## UBrI3 (298 K)
Measured results
formation enthalpy: -589.6 kJ/mol

## Al(NO3)3(H2O)9 (298 K)
Measured results
formation enthalpy: -3756 kJ/mol

## Ca2Mg5Si8O22(OH)2 (C2/m, tremolite, 298 K)
Measured results
formation enthalpy: -12306 kJ/mol

## ZnSe (α, 298.15 K)
Measured results
formation enthalpy: -175.4 kJ/mol

## ThC2 (monoclinic, 298 K)
Measured results
formation enthalpy: -117.2 kJ/mol

## Fe3O4 (298 K)
Measured results
formation enthalpy: -1091 kJ/mol

## WCl6 (α1, 298 K)
Measured results
formation enthalpy: -593.71 kJ/mol

## CaFeSi2O6 (C2/c, hedenbergite, 298 K)
Measured results
formation enthalpy: -2849.2 kJ/mol